formula & method & refractive index \\
\hline
Ca(VO)(Si4O10)(H2O)4 (Pnma, at 589 nm, cavansite, greatest principal value) & experiment & 1.551 \\
Al2O3 (at 1529.52 nm, in the basal plane, 297 K) & experiment & 1.7466 \\
NbSi2 (P6222, at 206.6 nm, C40, along c) & experiment & 0.976 \\
As2S3 (amorphous) & experiment & 2.415 \\